{"formula": "VF4 (298 K)", "source": "experimental", "heat capacity [J/(mol K)]": 107}
{"formula": "Ce (298.15 K)", "source": "experimental", "heat capacity [J/(mol K)]": 27}
{"formula": "Sb (mean over range, 273 to 373 K)", "source": "experimental", "heat capacity [J/(mol K)]": 25}
{"formula": "Sb (293 K)", "source": "experimental", "heat capacity [J/(mol K)]": 25}
{"formula": "NpO2 (powder, 302.64 K)", "source": "experimental", "heat capacity [J/(mol K)]": 66}
{"formula": "GaI3 (298 K)", "source": "experimental", "heat capacity [J/(mol K)]": 100}
{"formula": "Mg (P63/mmc, hcp, 298.15 K)", "source": "experimental", "heat capacity [J/(mol K)]": 25}
{"formula": "Li (293 K)", "source": "experimental", "heat capacity [J/(mol K)]": 25}
{"formula": "CdS (P63mc, wurtzite, 298 K)", "source": "experimental", "heat capacity [J/(mol K)]": 49}
{"formula": "Cr2O3 (293 K)", "source": "experimental", "heat capacity [J/(mol K)]": 110}
{"formula": "Er2(SO4)3 (298 K)", "source": "experimental", "heat capacity [J/(mol K)]": 272}
{"formula": "W (bcc, 273 to 373 K)", "source": "experimental", "heat capacity [J/(mol K)]": 26}
{"formula": "BeCl2 (α, 298 K)", "source": "experimental", "heat capacity [J/(mol K)]": 65}
{"formula": "Er (mean over 0-100 C, 273 to 373 K)", "source": "experimental", "heat capacity [J/(mol K)]": 28}
{"formula": "Ca5Si6O17(H2O)5.5 (298 K)", "source": "experimental", "heat capacity [J/(mol K)]": 699}
{"formula": "Zr (P63/mmc, hcp, 293 K)", "source": "experimental", "heat capacity [J/(mol K)]": 26}